Values from experiment

By experiment, one obtains for BaO (Fm-3m, rock salt, Hill average from single-crystal constants, 298 K) a Poisson's ratio of 0.26. Measurements on Rh (Fm-3m, fcc) yield a Poisson's ratio of 0.26. By experiment, one obtains for Al a Poisson's ratio of 0.33. By experiment, one obtains for Ir (-S12/S11, from single-crystal elastic constants, along [100], 298 K) a Poisson's ratio of 0.3. By experiment, one obtains for C (graphite, in-plane, in the basal plane) a Poisson's ratio of 0.17. By experiment, one obtains for Th (fcc, 298 K) a Poisson's ratio of 0.27. Measurements on Al2O3 (ceramic, 99.5% Al2O3) yield a Poisson's ratio of 0.27. By experiment, one obtains for Al2O3 (polycrystal, sapphire, 293 K) a Poisson's ratio of 0.3. Measurements on Tl (P63/mmc, hcp) yield a Poisson's ratio of 0.46. Measurements on Ag (polycrystal, fcc, Voigt average from single-crystal elastic constants) yield a Poisson's ratio of 0.35. Measurements on Be (polycrystal, up to 1.5 wt% BeO impurity) yield a Poisson's ratio of 0.051. By experiment, one obtains for Pb (cast) a Poisson's ratio of 0.44.